Experimental results

When SiO2 (cristobalite, printed as specific gravity) is measured, the density is 2.3 g/cm³.